For Ga0.6In0.4Sb, $E_g$ = 0.4 eV.

Copper indium diselenide (CuInSe2) has a forbidden gap of 1.02 eV.